compound	melting point (experimental) [K]
Ra	970
Pu (Im-3m, ε)	913
CdSnAs2 (I-42d, chalcopyrite)	880
ZrO2	2963
CaSiO3	1810
PbSe (Fm-3m, galenite)	1361
PbS (Fm-3m, halite)	1390
Se (hexagonal)	490